{"formula": "Cu12As4S13 (I-43m, at 580 nm, tennantite)", "source": "measured", "reflectance [%]": 27.3}
{"formula": "HgS (at 640 nm, cinnabar, R2, higher of two polarisations)", "source": "measured", "reflectance [%]": 27.7}
{"formula": "CuFe2S3 (at 1000 nm, cubanite, unpolarised, mean of measurements on natural mineral)", "source": "measured", "reflectance [%]": 44.3}
{"formula": "Cr (at 10000 nm, 5N pure, electropolished and vacuum annealed, 298 K)", "source": "measured", "reflectance [%]": 94.6}
{"formula": "Sb2Te3 (R-3m, at 400 nm, tellurantimony, R2, polished section, natural mineral)", "source": "measured", "reflectance [%]": 56.8}
{"formula": "Ir (at 476.8 nm)", "source": "measured", "reflectance [%]": 67.3}
{"formula": "PdCu3 (P4mm, at 650 nm, nielsenite)", "source": "measured", "reflectance [%]": 66.7}
{"formula": "Ni3S2 (at 589 nm, heazlewoodite)", "source": "measured", "reflectance [%]": 56.5}